compound, source, elastic constant C11 [GPa]
"CdTe (F-43m, zinc blende)", experimental, 53.3
"Li (adiabatic, 298 K)", experimental, 13.5